NaIO4 (I41/a, polycrystal, scheelite structure, 298 K) was studied experimentally, and its static permittivity equals 6.3.

As measured, AlN (film, at 1 kHz, approximate) is found to have a static permittivity of 10.

As measured, BaTiO3 (ceramic, spark plasma sintered, annealed 1200 C, grain size 2.5 um, 5.95 g/cm3) is found to have a static permittivity of 3410.

CoTiO3 (ceramic, microwave frequency) was studied experimentally, and its static permittivity equals 20.